Laboratory data

(NH4)2Fe(SO4)2(H2O)6 (P21/c, mohrite) | experimental | density 1.859 g/cm³
Ag2SnSe3 (cubic, synthesized at 6.5 GPa and 1000 C) | experimental | density 7.02 g/cm³
BP (cubic, theoretical density) | experimental | density 2.97 g/cm³
Ag3Sb (Pmm2, dyscrasite, calculated from X-ray cell) | experimental | density 9.72 g/cm³
PbSe (Fm-3m, clausthalite, calculated from X-ray cell) | experimental | density 8.28 g/cm³
Ge0.15As0.25Se0.6 (amorphous) | experimental | density 4.448 g/cm³
Li4NbS4 (Fm-3m, powder, antifluorite, mechanochemically prepared, may contain amorphous phase) | experimental | density 2.82 g/cm³
SbBr3 (298 K) | experimental | density 4.35 g/cm³
Y3Fe5O12 (ceramic, X-ray density) | experimental | density 5.17 g/cm³
Al3(PO4)2(OH)2F(H2O)5 (fluorwavellite, orthorhombic, calculated from X-ray cell) | experimental | density 2.353 g/cm³
KI (Fm-3m, rock salt, 295 K) | experimental | density 3.125 g/cm³
Zn (hexagonal, 293 K) | experimental | density 7.133 g/cm³